Task: give the experimental result for Pt0.892Rh0.108 (nominal 6 wt% Rh).
Answer: melting point 1826 °C

Task: give the experimental result for N (solid).
Answer: melting point -211 °C

Q: What melting point has been measured for BF3?
A: -128.8 °C.

Q: What melting point has been measured for Bi?
A: 269 °C.

Q: What melting point has been measured for LiF?
A: 850 °C.

Q: What melting point has been measured for K0.5Na0.5Cl (solid solution at melting minimum)?
A: 663 °C.

Task: give the experimental result for TiC (film, fcc).
Answer: melting point 3180 °C

Task: give the experimental result for Na3Bi (hexagonal).
Answer: melting point 848 °C

Q: What melting point has been measured for Yb2O3 (cubic)?
A: 2355 °C.

Q: What melting point has been measured for BiBr3?
A: 219 °C.

Q: What melting point has been measured for Zn (rounded to nearest 100 C)?
A: 400 °C.

Q: What melting point has been measured for P4S3 (orthorhombic)?
A: 172.5 °C.

Task: give the experimental result for WO3 (oxidizing atmosphere).
Answer: melting point 1473 °C

Q: What melting point has been measured for ReB2 (hexagonal, approximate)?
A: 2400 °C.

Q: What melting point has been measured for Se (hexagonal-rhombohedral)?
A: 221 °C.

Q: What melting point has been measured for W?
A: 3411 °C.

Task: give the experimental result for Mg5Gd (F-43m, Cd45Sm11 type, incongruent, peritectic).
Answer: melting point 642 °C

Q: What melting point has been measured for Cr5Si3 (high-temperature phase)?
A: 1680 °C.

Q: What melting point has been measured for NaCl(H2O)2 (incongruent, to NaCl + solution)?
A: 0.15 °C.

Task: give the experimental result for Pd0.8916Ir0.1084.
Answer: melting point 1555 °C

Q: What melting point has been measured for KGa2Cl7 (incongruent)?
A: 106 °C.

Task: give the experimental result for Ta4ZrC5 (approximate value).
Answer: melting point 4000 °C

Task: give the experimental result for AgBr (cubic).
Answer: melting point 434 °C

Task: give the experimental result for PdTe2 (P-3m1, CdI2 type).
Answer: melting point 740 °C

Task: give the experimental result for CuFeSe2.
Answer: melting point 574 °C

Task: give the experimental result for PbTe.
Answer: melting point 915 °C

Task: give the experimental result for NaBF4.
Answer: melting point 408 °C

Q: What melting point has been measured for Cu (cubic)?
A: 1083.4 °C.

Task: give the experimental result for SeOF2.
Answer: melting point 15.5 °C

Q: What melting point has been measured for NH4HCO3?
A: 107.5 °C.

Task: give the experimental result for VO (NaCl type).
Answer: melting point 1900 °C

Task: give the experimental result for Zn(ClO4)2(H2O)6.
Answer: melting point 100 °C